formula & method & optical gap [eV] \\
\hline
CdTe (cubic, direct) & experiment & 1.4 \\
BaTiO3 (indirect extrapolation, E perpendicular to c, includes phonon energy, optical transmission, in the basal plane, 298 K) & experiment & 3.0 \\